Experimental results

compound, source, Vickers hardness [kgf/mm²]
VB2, lab-measured, 2107
Zr, lab-measured, 150
"ZnO (zincite, natural mineral, 100 g load, parallel to cleavage)", lab-measured, 304
C (diamond), lab-measured, 10060
ZrC (fcc metal sublattice), lab-measured, 2840
"Cu (polycrystal, commercial copper, annealed after cold work, typical value)", lab-measured, 45
"Pb (polycrystal, refined lead, extruded cable sheath, 298 K)", lab-measured, 4.5
Fe0.9194Rh0.0806 (188 K), lab-measured, 183